Task: give the experimental result for AgCl (along [111], 293 K).
Answer: transverse speed of sound 1.35 km/s

Task: give the experimental result for Ge (Fd-3m, diamond, TA2 mode, along [110]).
Answer: transverse speed of sound 3.54 km/s

Q: What transverse speed of sound has been measured for CdF2 (Fm-3m, fluorite, Hill average of single-crystal constants, 295 K)?
A: 2.274 km/s.

Task: give the experimental result for InP (F-43m, zincblende, TA2 mode, c44; derived from measured stiffnesses and density, along [110], 300 K).
Answer: transverse speed of sound 3.04 km/s

Q: What transverse speed of sound has been measured for Hg2Cl2 (body-centered tetragonal, slowest transverse mode, along [110], 298 K)?
A: 0.347 km/s.

Q: What transverse speed of sound has been measured for Mg2SiO4 (isotropic average, from elastic constants, 1700 K)?
A: 4.48 km/s.

Q: What transverse speed of sound has been measured for GaAs (F-43m, zincblende, slower shear mode, along [110], 298 K)?
A: 2.47 km/s.

Task: give the experimental result for Al2O3 (polycrystal, sintered, density 3.972 g/cm3, 298 K).
Answer: transverse speed of sound 6.373 km/s

Task: give the experimental result for Pr.
Answer: transverse speed of sound 1.51 km/s

Task: give the experimental result for MgAl2O4 (spinel, along [111], 298 K).
Answer: transverse speed of sound 5 km/s

Q: What transverse speed of sound has been measured for Zn (hexagonal, polarised along [001], along [100], 293 K)?
A: 2.31 km/s.

Q: What transverse speed of sound has been measured for CaMg(CO3)2 (R-3, dolomite)?
A: 4.12 km/s.

Q: What transverse speed of sound has been measured for Pu (P21/m, alpha, 298 K)?
A: 1.49 km/s.

Q: What transverse speed of sound has been measured for SrTiO3 (perovskite, isotropic aggregate value)?
A: 4.77 km/s.

Q: What transverse speed of sound has been measured for Tl3AsS4 (along c)?
A: 1.21 km/s.

Task: give the experimental result for Mo (quasi-isotropic, 298 K).
Answer: transverse speed of sound 3.487 km/s

Q: What transverse speed of sound has been measured for PbF2 (Fm-3m, polycrystal, fluorite)?
A: 1.72 km/s.

Q: What transverse speed of sound has been measured for Mg1.86Fe0.14SiO4 (olivine, displacement along [001], along [100])?
A: 4.874 km/s.

Task: give the experimental result for NH4Br (solid, along [100], 293 K).
Answer: transverse speed of sound 1.68 km/s

Q: What transverse speed of sound has been measured for LiBr (Fm-3m, rock salt, Hill average of single-crystal elastic constants, 295 K)?
A: 2.083 km/s.

Task: give the experimental result for ZnO (P63mc, polycrystal, ZnO structure).
Answer: transverse speed of sound 2.8 km/s

Task: give the experimental result for Al2SiO5 (Pnnm, andalusite, Voigt average of single-crystal stiffnesses).
Answer: transverse speed of sound 5.651 km/s

Task: give the experimental result for Fe2.28Mg0.63Ca0.09Al2Si3O12 (Ia-3d, garnet, displacement [1-10], along [001]).
Answer: transverse speed of sound 4.725 km/s

Task: give the experimental result for AgTlSe (along [101]).
Answer: transverse speed of sound 1.19 km/s

Q: What transverse speed of sound has been measured for Sr?
A: 1.45 km/s.

Task: give the experimental result for C (amorphous, amorphous carbon).
Answer: transverse speed of sound 2.407 km/s

Q: What transverse speed of sound has been measured for Ho2O3 (Ia-3, polycrystal, Mn2O3 type, 298 K)?
A: 2.793 km/s.

Task: give the experimental result for AgCl (Fm-3m, rock salt, Hill average of single-crystal elastic constants, 295 K).
Answer: transverse speed of sound 1.194 km/s

Q: What transverse speed of sound has been measured for Mg1.84Fe0.16SiO4 (298 K)?
A: 4.89 km/s.

Task: give the experimental result for Ti2O3 (R-3c, α-Al2O3 type, Hill average of single-crystal constants, 296 K).
Answer: transverse speed of sound 4.543 km/s

Task: give the experimental result for BaSO4 (barite, isotropic polycrystal average).
Answer: transverse speed of sound 2.3 km/s

Task: give the experimental result for LiIO3 (in the basal plane).
Answer: transverse speed of sound 2.57 km/s